Laboratory data

Experiment gives KNbO3 (orthorhombic) a piezoelectric coefficient d24 of 159 pC/N.
Experiment gives KB5O8(H2O)4 (orthorhombic) a piezoelectric coefficient d24 of 20.3 pC/N.